Measured properties

By experiment, one obtains for GaP (F-43m, zincblende, bottom edge of valence-band spectrum, uncorrected for broadening) a valence band width of 13 eV.
Measurements on SiO2 (amorphous, film, full O 2p band, approximate) yield a valence band width of 11 eV.
Measurements on Fe2O3 (R-3c, hematite, approximate, nearly stoichiometric, overlapping O 2p and Fe 3d) yield a valence band width of 10 eV.
Measurements on ZrSe3 (upper p-like valence band only) yield a valence band width of 6.5 eV.